Values from experiment

Tl0.5Pb0.5Sr2CaCu2O7 (polycrystal, oxygen content 7-δ) | measured | superconducting temperature 74 K